Values from experiment

[experimental] CaO (polycrystal, 298 K): shear modulus = 76.1 GPa
[experimental] Fe (approximate value): shear modulus = 77 GPa
[experimental] Y2Si2O7 (P21/c, ceramic, γ): shear modulus = 61 GPa
[experimental] Fe (Im-3m, bcc, along [100], 298 K): shear modulus = 112 GPa
[experimental] Mg1.8Fe0.2SiO4 (Fd-3m, ringwoodite, hydrous with about 1 wt% H2O, aggregate from single-crystal elastic data, 298 K): shear modulus = 103 GPa
[experimental] Al (Fm-3m, fcc (A1), 298 K): shear modulus = 25.99 GPa
[experimental] Si (isotropic-solid value): shear modulus = 68.1 GPa
[experimental] AlN: shear modulus = 130.8 GPa
[experimental] MgAl2O4 (spinel, isotropic polycrystalline average): shear modulus = 116.1 GPa
[experimental] B6O (ceramic, with <1% boron, extrapolated to zero porosity, 298 K): shear modulus = 203 GPa
[experimental] SiO2 (amorphous, fused quartz fiber, 30 um diameter, size-dependent): shear modulus = 35 GPa
[experimental] Al (polycrystal, 293 K): shear modulus = 26.21 GPa
[experimental] RbCoF3 (Pm-3m, perovskite (cubic), Hill average from single-crystal constants, 295 K): shear modulus = 39.68 GPa
[experimental] ZrC0.964 (ceramic, hot-pressed, 3% porosity, adjusted to zero porosity, 298 K): shear modulus = 162 GPa
[experimental] MgO (resolved on {110}<1-10> slip system, relaxed and unrelaxed equal): shear modulus = 106.5 GPa
[experimental] Sm0.20Y0.80S (Fm-3m, polycrystal, NaCl type): shear modulus = 48.88 GPa
[experimental] C (Fd-3m, diamond, isotropic average): shear modulus = 535 GPa
[experimental] Pb (cast): shear modulus = 5.59 GPa
[experimental] Ag (Fm-3m, fcc): shear modulus = 29.8 GPa
[experimental] Cu0.706Zn0.294 (298 K): shear modulus = 37 GPa
[experimental] ZrSiO4 (zircon, isotropic average, nonmetamict, 298 K): shear modulus = 109 GPa
[experimental] Mg2Pb: shear modulus = 28.3 GPa
[experimental] ZrO2 (polycrystal, monoclinic, 298 K): shear modulus = 96.3 GPa
[experimental] Sn (I41/amd, polycrystal, β): shear modulus = 16.67 GPa
[experimental] CsI (polycrystal, cubic, 293 K): shear modulus = 7.1 GPa
[experimental] SmS (Fm-3m, polycrystal, NaCl type): shear modulus = 36.5 GPa
[experimental] Gd (α, 298 K): shear modulus = 21.8 GPa
[experimental] UB2: shear modulus = 130 GPa
[experimental] MgO (periclase, Voigt-Reuss-Hill average, 298 K): shear modulus = 129.4 GPa
[experimental] Ho (hexagonal close-packed): shear modulus = 26.7 GPa
[experimental] KCoF3 (Pm-3m, cubic perovskite, Hill average of measured single-crystal elastic constants, 298 K): shear modulus = 36.84 GPa
[experimental] NaCl: shear modulus = 14.8 GPa